The band gap of lanthanum tribromide (LaBr₃) is approximately 5.3 eV. LaRu₂ is a metallic conductor, and has no band gap.